Na(NH4)(SeO4)(H2O)2 by measurement -> ferroelectric Curie temperature -97 °C
K0.5Bi0.5TiO3 (tetragonal perovskite) by measurement -> ferroelectric Curie temperature 437 °C
Ba0.99Bi0.005Na0.005TiO3 (ceramic) by measurement -> ferroelectric Curie temperature 118 °C
Sr2Bi4Ti5O18 (ceramic, approximate, from dielectric peak) by measurement -> ferroelectric Curie temperature 290 °C
BaTiO3 (approximate, cubic to tetragonal transition) by measurement -> ferroelectric Curie temperature 130 °C
KNO3 (approximate) by measurement -> ferroelectric Curie temperature 125 °C
KNbO3 (perovskite, cubic to tetragonal) by measurement -> ferroelectric Curie temperature 434 °C
Ca2B6O11(H2O)5 (colemanite) by measurement -> ferroelectric Curie temperature -2.5 °C
BaTiO3 (P4mm, tetragonal, approximate, tetragonal to cubic transition) by measurement -> ferroelectric Curie temperature 130 °C
Bi2.5Nd0.5Ti1.5W0.5O9 (Cmc21, ceramic, orthorhombic Aurivillius m=2) by measurement -> ferroelectric Curie temperature 637 °C
(PbFe0.5Nb0.5O3)0.53(PbFe0.6667W0.3333O3)0.30(PbMg0.3333Nb0.6667O3)0.17(PbTiO3)0.07 (ceramic, perovskite, with 0.2 wt% Mn oxide) by measurement -> ferroelectric Curie temperature 45 °C
Ba2NaNb5O15 (tungsten bronze type, approximate) by measurement -> ferroelectric Curie temperature 580 °C
PbTiO3 (film, sputtered film, amorphous as deposited) by measurement -> ferroelectric Curie temperature 490 °C
BaTiO3 (first-order cubic-tetragonal transition) by measurement -> ferroelectric Curie temperature 120 °C
Pb(In0.5Nb0.5)0.65Ti0.35O3 (starting composition) by measurement -> ferroelectric Curie temperature 269 °C
K3Li2Ta5O15 (tungsten bronze) by measurement -> ferroelectric Curie temperature -266 °C
Bi4Ti3O12 (bismuth layer structure (m = 3)) by measurement -> ferroelectric Curie temperature 680 °C
Ba0.94Ca0.06Ti0.9Sn0.1O3 (ceramic, approximate) by measurement -> ferroelectric Curie temperature 50 °C
K0.5Bi0.5TiO3 by measurement -> ferroelectric Curie temperature 380 °C
Bi3Nb0.8Ti1.2O9 (approximate) by measurement -> ferroelectric Curie temperature 900 °C
Ba0.95Bi0.025Na0.025TiO3 (ceramic) by measurement -> ferroelectric Curie temperature 126 °C
Pb2CoWO6 (perovskite, antiferroelectric below 32 C, ferroelectric below -190 C) by measurement -> ferroelectric Curie temperature -190 °C
Ba0.99Ca0.01Ti0.98Zr0.02O3 (orthorhombic-tetragonal coexistence, with 0.08 wt% Ga2O3 added) by measurement -> ferroelectric Curie temperature 120 °C
CaBi4Ti4O15 (ceramic) by measurement -> ferroelectric Curie temperature 787 °C